Ni₂Si has a band gap of 0 eV. It is a metal.

Ce₇Ni₃ is metallic, so its band gap is 0 eV.